## MnPt3 (Pm-3m, L1_2 (Cu3Au type), for Mn, 1023 to 1283 K)
Experimental results
activation energy of diffusion: 2.3 eV